Measured properties

In the laboratory, Bi4B2O9 shows a melting point of 675 °C.

In the laboratory, YbF2 (cubic) shows a melting point of 1407 °C.

In the laboratory, RbZnF3 shows a melting point of 730 °C.

According to lab measurements, HfTa5C6 has a melting point of 3920 °C.

In the laboratory, NbB2 (P6/mmm, AlB2 type) shows a melting point of 3000 °C.

In the laboratory, Ho2O3 shows a melting point of 2330 °C.

In the laboratory, Cr2Ta (approximate) shows a melting point of 1977 °C.

In the laboratory, MgBr2 shows a melting point of 710 °C.

According to lab measurements, SiSCl2 has a melting point of 75 °C.

According to lab measurements, Mo (Im-3m, bcc) has a melting point of 2607 °C.

According to lab measurements, NaAlSi3O8 (monalbite, congruent) has a melting point of 1118 °C.

According to lab measurements, NaTaO3 has a melting point of 1780 °C.

According to lab measurements, Ca3(PO4)2 (phosphorite) has a melting point of 1730 °C.

According to lab measurements, TlCaCl3 has a melting point of 680 °C.

According to lab measurements, Na2WO4 has a melting point of 695.6 °C.

In the laboratory, Na2S2O7 shows a melting point of 405 °C.